composition & method & density [g/cm³] \\
\hline
Eu8Ga16Ge30 (298 K) & experiment & 6.1 \\